{"formula": "AgCl", "source": "lab-measured", "elastic constant C11 [GPa]": 60}
{"formula": "CsBr (isothermal, converted from adiabatic, 300 K)", "source": "lab-measured", "elastic constant C11 [GPa]": 30}
{"formula": "NaFe3B3Al6Si6O27(OH)3F (schorl)", "source": "lab-measured", "elastic constant C11 [GPa]": 306}